Laboratory data

PbSO4 (at 404.7 nm, anglesite, middle principal value, 291 K) was studied experimentally, and its refractive index equals 1.93.
LiH2PO3 (at 579 nm, least principal value) was studied experimentally, and its refractive index equals 1.537.
As measured, SrTiO3 (at 656.3 nm) is found to have a refractive index of 2.38.
KNbO3 (orthorhombic, middle principal value) was studied experimentally, and its refractive index equals 2.2195.
AsS (at 589 nm, realgar, least principal value) was studied experimentally, and its refractive index equals 2.54.
Si3N4 was studied experimentally, and its refractive index equals 2.
Mn2AsO4(OH) (P21/c, at 589 nm, sarkinite, middle principal value) was studied experimentally, and its refractive index equals 1.807.
As measured, Si3N4 (at 589 nm, β, least principal value) is found to have a refractive index of 2.05.